Experimental results

Researchers measured KPO3 (potassium hexametaphosphate) and found that its melting point is 810 °C.